## Mo (Im-3m, bcc)
Experimental results
Seebeck coefficient: 5.9 μV/K

## Al67.8Pd22.2Re10.0 (icosahedral quasicrystal, 298 K)
Experimental results
Seebeck coefficient: 95 μV/K

## PtSb2 (Pa-3, 1e+17 carriers per cm³, pyrite, Te doped, donor excess about 1e17 cm-3, compensated, 125 K)
Experimental results
Seebeck coefficient: 150 μV/K

## Np (300 K)
Experimental results
Seebeck coefficient: -3.1 μV/K

## YGe
Experimental results
Seebeck coefficient: 0.7 μV/K

## Sb
Experimental results
Seebeck coefficient: 42 μV/K

## C (graphite, 300 K)
Experimental results
Seebeck coefficient: -3.5 μV/K

## Tl2Ba2Ca0.9Y0.1Cu1.96Co0.04O8 (ceramic, Tl-2212, nominal cations, 300 K)
Experimental results
Seebeck coefficient: 9.1 μV/K

## Ti6O (400 K)
Experimental results
Seebeck coefficient: -4 μV/K

## VSi2
Experimental results
Seebeck coefficient: 10.5 μV/K

## Fe
Experimental results
Seebeck coefficient: 12.5 μV/K

## Pd (1000 K)
Experimental results
Seebeck coefficient: -32.3 μV/K

## Tb (older Pb reference scale, 300 K)
Experimental results
Seebeck coefficient: -1.2 μV/K

## Al70Ni15Co15 (decagonal quasicrystal, in quasiperiodic plane, in the basal plane, 298 K)
Experimental results
Seebeck coefficient: -2.5 μV/K

## Ni (older Pb reference scale, 300 K)
Experimental results
Seebeck coefficient: -19.24 μV/K

## ZnO (film, 6.8e+19 carriers per cm³, Al-doped, n-type, on Al2O3 (001), carrier density at 300 K, 573 K)
Experimental results
Seebeck coefficient: -29.61 μV/K

## CeC2
Experimental results
Seebeck coefficient: -2.4 μV/K

## La (300 K)
Experimental results
Seebeck coefficient: 1.7 μV/K

## Na0.01Sn0.96Pb0.04Se (polycrystal, 2.8e+19 carriers per cm³, p-type, perpendicular to pressing direction, 773 K)
Experimental results
Seebeck coefficient: 269.7 μV/K

## Zr (273 K)
Experimental results
Seebeck coefficient: 9.5 μV/K

## Li (273 K)
Experimental results
Seebeck coefficient: 11.5 μV/K

## TiN (298 K)
Experimental results
Seebeck coefficient: -7.8 μV/K

## Ni0.8Fe0.2 (electrodeposited interconnected nanowire network, 298 K)
Experimental results
Seebeck coefficient: -36.9 μV/K

## CoAs3 (Im-3, polycrystal, 5.7e+17 carriers per cm³, skutterudite, p-type, hot-pressed, 99.6% dense, 298 K)
Experimental results
Seebeck coefficient: 26 μV/K

## VB2 (298 K)
Experimental results
Seebeck coefficient: -5.8 μV/K

## ZrN (298 K)
Experimental results
Seebeck coefficient: -4.8 μV/K

## Al71Pd21Mn8 (quasicrystal, nominal composition, 300 K)
Experimental results
Seebeck coefficient: 64 μV/K

## Zn57Mg34Er9 (quasicrystal, 298 K)
Experimental results
Seebeck coefficient: 7 μV/K

## Pt (1200 K)
Experimental results
Seebeck coefficient: -20.56 μV/K

## Mg2Sn0.733Ge0.132Si0.12Sb0.015 (polycrystal, 2e+20 carriers per cm³, n-type, Sb-doped, hot-pressed)
Experimental results
Seebeck coefficient: -141 μV/K

## HgSe (3e+19 carriers per cm³, n-type)
Experimental results
Seebeck coefficient: -20 μV/K

## Ir (300 K)
Experimental results
Seebeck coefficient: 0.86 μV/K